Laboratory data

Task: give the experimental result for KCl (550 K).
Answer: linear thermal expansion coefficient 46.1 10⁻⁶/K

Q: What linear thermal expansion coefficient has been measured for Ni (200 K)?
A: 11.31 10⁻⁶/K.

Q: What linear thermal expansion coefficient has been measured for Al2O3 (along a)?
A: 6.7 10⁻⁶/K.

Task: give the experimental result for AuZn (700 K).
Answer: linear thermal expansion coefficient 21 10⁻⁶/K

Task: give the experimental result for PrFe4Sb12 (Im-3, skutterudite, 125 to 300 K).
Answer: linear thermal expansion coefficient 11.21 10⁻⁶/K

Q: What linear thermal expansion coefficient has been measured for HgBr (along c, 100 K)?
A: 4.8 10⁻⁶/K.

Q: What linear thermal expansion coefficient has been measured for RbCl (298 K)?
A: 35.9 10⁻⁶/K.

Q: What linear thermal expansion coefficient has been measured for CaCO3 (R-3c, polycrystal, calcite, quasi-isotropic average)?
A: 5 10⁻⁶/K.

Q: What linear thermal expansion coefficient has been measured for SnO2 (mean, 293 to 973 K)?
A: 3.76 10⁻⁶/K.

Q: What linear thermal expansion coefficient has been measured for Hf2PbC (polycrystal, 211 MAX phase)?
A: 8.3 10⁻⁶/K.

Task: give the experimental result for La(Al0.25Mg0.5Ta0.25)O3 (perovskite, approximate).
Answer: linear thermal expansion coefficient 11.9 10⁻⁶/K

Q: What linear thermal expansion coefficient has been measured for Cu (Fm-3m, fcc, 293 to 473 K)?
A: 17 10⁻⁶/K.

Task: give the experimental result for Ta (Im-3m, bcc, 293 K).
Answer: linear thermal expansion coefficient 6.48 10⁻⁶/K

Q: What linear thermal expansion coefficient has been measured for SiO2 (amorphous, 473 K)?
A: 0.518 10⁻⁶/K.

Q: What linear thermal expansion coefficient has been measured for Ni (99.94% pure, mean over range, 1073 to 1173 K)?
A: 18.6 10⁻⁶/K.

Q: What linear thermal expansion coefficient has been measured for CsZr2(PO4)3 (ceramic, NZP type, bulk, 296 to 1273 K)?
A: 0.96 10⁻⁶/K.

Q: What linear thermal expansion coefficient has been measured for Nb (14 K)?
A: 0.09 10⁻⁶/K.

Task: give the experimental result for Si3N4 (ceramic, pressureless sintered with sintering aids, 298 to 1273 K).
Answer: linear thermal expansion coefficient 3.4 10⁻⁶/K

Task: give the experimental result for Os (in the basal plane, 300 K).
Answer: linear thermal expansion coefficient 4.16 10⁻⁶/K

Q: What linear thermal expansion coefficient has been measured for ZnO (P63mc, wurtzite, in the basal plane, 700 K)?
A: 7.47 10⁻⁶/K.

Q: What linear thermal expansion coefficient has been measured for YBa2Cu3O6.92 (along c, 293 K)?
A: 18.5 10⁻⁶/K.

Task: give the experimental result for Al2O3 (ceramic, dense, 100% Al2O3, 298 to 1273 K).
Answer: linear thermal expansion coefficient 8.5 10⁻⁶/K

Task: give the experimental result for Pd (cold worked).
Answer: linear thermal expansion coefficient 11.7 10⁻⁶/K

Task: give the experimental result for GaAs (F-43m, zincblende, 300 K).
Answer: linear thermal expansion coefficient 5.9 10⁻⁶/K